Measured properties

SiO2 (amorphous, film, CVD from TEOS at 700 C) by measurement -> breakdown field 10 MV/cm
TiO2 (film, doped with 1.2 at.% Ce, RF sputtered) by measurement -> breakdown field 0.07 MV/cm
LaAlO3 (film) by measurement -> breakdown field 4.3 MV/cm
Al2O3 (ceramic, 99.5% purity) by measurement -> breakdown field 0.169 MV/cm
SiO2 (amorphous, film, dielectric breakdown, approximate) by measurement -> breakdown field 5 MV/cm
NaCl (dc, 0.014 cm thick, 298 K) by measurement -> breakdown field 1.26 MV/cm
SiO2 (amorphous, film) by measurement -> breakdown field 9.6 MV/cm
BeO (ceramic, 99.5% purity substrate) by measurement -> breakdown field 0.14 MV/cm
Si (approximate critical field, doping-dependent) by measurement -> breakdown field 0.2 MV/cm
Ge (maximum reported value, 300 K) by measurement -> breakdown field 0.1 MV/cm
GaAs (low doping, below 1e15 cm-3) by measurement -> breakdown field 0.4 MV/cm
GaN (approximate) by measurement -> breakdown field 4 MV/cm